Measured properties

By experiment, one obtains for ZnTe (approximate value, p-type heterojunction, with ZnSe, ZnTe's edge is higher) a size of the valence band offset of 1 eV.

By experiment, one obtains for (In0.60Ga0.40)2O3 (film, as-deposited ALD Al2O3 on oxide film, before annealing, with Al2O3, (In0.60Ga0.40)2O3's edge is higher, 298 K) a size of the valence band offset of 1.13 eV.

Measurements on ZnO (film, with GaAs) yield a size of the valence band offset of 2.39 eV.

By experiment, one obtains for GaAs (with Al0.5Ga0.5As) a size of the valence band offset of 0.21 eV.

By experiment, one obtains for HfO2 (film, with Si, Si's edge is higher) a size of the valence band offset of 2.5 eV.

By experiment, one obtains for In0.02Ga0.98As (film, strained GaInAs layer on GaAs, with GaAs, In0.02Ga0.98As's edge is higher) a size of the valence band offset of 0.019 eV.

By experiment, one obtains for ZnO (film, with CuIn0.7Ga0.3Se2, CuIn0.7Ga0.3Se2's edge is higher) a size of the valence band offset of 2.3 eV.

By experiment, one obtains for (Al0.65Ga0.35)2O3 (film, Al2O3 deposited by ALD, with Al2O3, (Al0.65Ga0.35)2O3's edge is higher) a size of the valence band offset of 0.33 eV.